Laboratory data

By experiment, one obtains for CuCrRhSe4 (Fd-3m, spinel) a Curie temperature of 270 K. Measurements on Ba6Ce2Au4Si42 (Pm-3n, type-I clathrate, onset of spontaneous magnetisation at 20 G) yield a Curie temperature of 6.5 K.